{"formula": "InAs (cubic, 298 K)", "source": "experimental", "band gap [eV]": 0.35}
{"formula": "Cu2ZnSnSe4 (kesterite, direct, at zone centre, optical absorption)", "source": "experimental", "band gap [eV]": 0.96}
{"formula": "MoSe2", "source": "experimental", "band gap [eV]": 1.09}
{"formula": "CdF2 (approximate)", "source": "experimental", "band gap [eV]": 8.0}
{"formula": "GaAs (film, Be-doped, MBE-grown, photomodulated reflectance)", "source": "experimental", "band gap [eV]": 1.42}
{"formula": "AlN (2H, direct)", "source": "experimental", "band gap [eV]": 6.05}
{"formula": "ZrSe2 (P-3m1, 1T)", "source": "experimental", "band gap [eV]": 1.1}
{"formula": "Cu2CdSiS4 (orthorhombic, low-temperature modification)", "source": "experimental", "band gap [eV]": 2.45}
{"formula": "WSe2 (monolayer, 1T', MBE-grown, approximate, spin-orbit gap, ARPES)", "source": "experimental", "band gap [eV]": 0.12}
{"formula": "AgSbTe2 (Fm-3m, rocksalt)", "source": "experimental", "band gap [eV]": 0.01}
{"formula": "SiC (α (hexagonal))", "source": "experimental", "band gap [eV]": 2.8}
{"formula": "ZnSiP2 (chalcopyrite)", "source": "experimental", "band gap [eV]": 2.07}
{"formula": "ZnSe (low temperature)", "source": "experimental", "band gap [eV]": 2.8}
{"formula": "GaAs0.23Sb0.77 (polycrystal, photoconductivity, 100 K)", "source": "experimental", "band gap [eV]": 0.74}
{"formula": "Cs3Sb (electrical gap)", "source": "experimental", "band gap [eV]": 1.6}
{"formula": "SiO2 (gate dielectric)", "source": "experimental", "band gap [eV]": 9.0}